Experimental results

Po (simple cubic, 298 K) was studied experimentally, and its resistivity equals 42 μΩ cm.
As measured, Al (conductivity) is found to have a resistivity of 2.82 μΩ cm.
As measured, MgCu2 (298 K) is found to have a resistivity of 4.8 μΩ cm.
Tb (hcp) was studied experimentally, and its resistivity equals 116 μΩ cm.
As measured, U (273 K) is found to have a resistivity of 28 μΩ cm.
Ba (Im-3m, bcc, ultra-high purity, 273 K) was studied experimentally, and its resistivity equals 29.4 μΩ cm.
As measured, Tl (polycrystal, hexagonal, 100 K) is found to have a resistivity of 5 μΩ cm.
Ta (polycrystal, well annealed, 293 K) was studied experimentally, and its resistivity equals 13 μΩ cm.